Cu2O (cuprite, at 100 kHz, 298 K) | experimental | static permittivity 7.6
LaLuO3 (amorphous, film, deposited at room temperature, annealed at 800 C for 5 min in N2) | experimental | static permittivity 30
CsH2AsO4 (unclamped, along a) | experimental | static permittivity 61
LiNbO3 (unclamped (constant stress), along c, 298 K) | experimental | static permittivity 32
Al2O3 (ceramic, alumina substrate) | experimental | static permittivity 9.7
((K0.5Na0.5)NbO3)0.92(BaZrO3)0.06((Bi0.5Li0.5)TiO3)0.02 (ceramic, 001-textured, F001 88%) | experimental | static permittivity 2112
Al2O3 (sapphire, 100 Hz to 8.5 GHz, in the basal plane, 297 K) | experimental | static permittivity 9.3
Bi6Zn2Ta4O21 (ceramic, β, high-temperature form (H-BZT), at 6.3 GHz) | experimental | static permittivity 63.6
La0.64Ca0.04TiO3 (ceramic, at 10 GHz) | experimental | static permittivity 90
SiO2 (amorphous, 300 K) | experimental | static permittivity 3.75
BaSn0.05Ti0.95O3 (ceramic) | experimental | static permittivity 2520
SiO2 (amorphous, film, thermal oxide) | experimental | static permittivity 3.84
SrTiO3 (ceramic, typical technical ceramic) | experimental | static permittivity 240
CaCO3 (calcite) | experimental | static permittivity 8
Pb1.83Nb1.71Mg0.29O6.39 (pyrochlore, 298 K) | experimental | static permittivity 130
TiO2 (P42/mnm, rutile, microwave or radio frequency, along c) | experimental | static permittivity 170
Pb0.92La0.08Zr0.7Ti0.3O3 (ceramic) | experimental | static permittivity 5100
LiF (at 100 Hz to 10 GHz, 353 K) | experimental | static permittivity 9.11
MgTiO3 (film, at 1 MHz, thick film sintered at 900 C) | experimental | static permittivity 18.3
NaCl (298 K) | experimental | static permittivity 5.6
Ga2O3 (approximate) | experimental | static permittivity 10
Ta2O5 (film, hexagonal, approximate, epitaxial on ruthenium electrode) | experimental | static permittivity 50
KTaO3 (Pm-3m, ceramic, cubic perovskite, low-temperature maximum, initial K/Ta = 1.05, about 88% dense) | experimental | static permittivity 4000
LiF (Fm-3m, NaCl structure, 298 K) | experimental | static permittivity 9.3
BaTi4O9 (ceramic, microwave frequency, Pechini-route powder) | experimental | static permittivity 35.6
Al2O3 (R-3c, sapphire, in the basal plane) | experimental | static permittivity 9.34
PbTiO3 (ceramic, sintered body) | experimental | static permittivity 200
Ba2NaNb5O15 (along a, 298 K) | experimental | static permittivity 242
TiO2 (rutile, approximate, 298 K) | experimental | static permittivity 110
ZnO (P63mc, wurtzite, bulk, along c) | experimental | static permittivity 8.91
SiO2 (α-quartz, clamped (constant strain), along c) | experimental | static permittivity 4.63
Ba4.2Sm4.6La4.6Ti18O54 (ceramic, at microwave frequencies) | experimental | static permittivity 93